## Pb2Ge(SeO3)4 (monoclinic, calculated from X-ray cell)
Experimental results
density: 6.036 g/cm³

## SiO1.9 (amorphous, film, plasma CVD at 200 C, contains H)
Experimental results
density: 2.3 g/cm³

## AgCl (chlorargyrite)
Experimental results
density: 5.552 g/cm³

## Na2SeO4 (orthorhombic, 290.55 K)
Experimental results
density: 3.213 g/cm³

## NdN (cubic, theoretical density)
Experimental results
density: 7.69 g/cm³

## TiMn1.5
Experimental results
density: 6.1 g/cm³

## MgH2 (P42/mnm, β, rutile, from unit cell)
Experimental results
density: 1.42 g/cm³

## KCo(NH3)2(NO2)4 (orthorhombic)
Experimental results
density: 2.172 g/cm³

## Ag3SbS3 (R3c, pyrargyrite, calculated from X-ray cell)
Experimental results
density: 5.82 g/cm³

## Pd0.503Ag0.497
Experimental results
density: 11.2 g/cm³

## Ce (hexagonal, 293 K)
Experimental results
density: 6.7 g/cm³

## Nd (Im-3m, β, bcc, high-temperature phase)
Experimental results
density: 6.8 g/cm³

## PbCu3(VO4)2Cl2 (Ibam, leningradite, calculated from X-ray cell)
Experimental results
density: 4.97 g/cm³

## AgSbTe2 (composition also given as Ag19Sb29Te52)
Experimental results
density: 7.12 g/cm³

## Pb3Bi2S6 (lillianite, orthorhombic, calculated from the cell, synthetic, at 0.1 MPa)
Experimental results
density: 7.125 g/cm³

## MnAlF5 (Ama2)
Experimental results
density: 3.52 g/cm³

## KOCN (tetragonal)
Experimental results
density: 2.056 g/cm³

## FeTa2O6 (skogbolite (tetragonal), specific gravity of mineral)
Experimental results
density: 7.8 g/cm³

## Cu2ZnSnS4 (tetragonal)
Experimental results
density: 4.61 g/cm³

## Na2S2O6(H2O)2
Experimental results
density: 2.19 g/cm³

## Ce (293 K)
Experimental results
density: 6.7 g/cm³

## GaSb (577 K)
Experimental results
density: 5.65 g/cm³

## HgCl2 (given as specific gravity)
Experimental results
density: 5.53 g/cm³

## Sr(Mn0.5Mo0.5)O3 (perovskite-type)
Experimental results
density: 5.516 g/cm³

## HgCl (I4/mmm, calomel)
Experimental results
density: 7.16 g/cm³

## ZrN (given as specific gravity)
Experimental results
density: 7.32 g/cm³

## YB66 (Fm-3c, 300 K)
Experimental results
density: 2.482 g/cm³

## BaTiO3 (hexagonal)
Experimental results
density: 5.8 g/cm³

## CuAlGeSe4 (tetragonal)
Experimental results
density: 4.76 g/cm³

## Ba(Eu0.5Ta0.5)O3 (perovskite-type)
Experimental results
density: 7.591 g/cm³

## PbO (P4/nmm, tetragonal)
Experimental results
density: 9.334 g/cm³

## RhBiTe (pyrite type, 298 K)
Experimental results
density: 10.61 g/cm³